Experimental results

Measurements on ZnP4O11 yield a monoclinic angle β of 110.13 °.
By experiment, one obtains for BaPbO3 (monoclinic) a monoclinic angle β of 134.81 °.
Measurements on Ba(N3)2(H2O)1.5 yield a monoclinic angle β of 93.1 °.
By experiment, one obtains for NaVO3(H2O)2 (munirite) a monoclinic angle β of 111 °.
By experiment, one obtains for PbUO2(TeO3)2 (moctezumite) a monoclinic angle β of 93.6 °.
Measurements on Cs4Re6S13.5 (P21/n setting) yield a monoclinic angle β of 100.71 °.
By experiment, one obtains for Cd4SiS6 (monoclinic) a monoclinic angle β of 110.5 °.
Measurements on Zr0.87Ce0.13O2 (polycrystal, monoclinic, nominal composition, coexisting with tetragonal phase, 298 K) yield a monoclinic angle β of 98.93 °.
Measurements on CoGe (monoclinic CoGe type) yield a monoclinic angle β of 101.1 °.
Measurements on Ba(PO3)2 (γ) yield a monoclinic angle β of 94.77 °.
By experiment, one obtains for YbH2P3O10 (A2 setting) a monoclinic angle β of 97.32 °.
Measurements on NaB(OH)4 (P21/a setting) yield a monoclinic angle β of 111.6 °.